Laboratory data

compound	Schottky defect formation energy (measured) [kJ/mol]
AgBr	151
LiF	230
KI	244
LiCl	210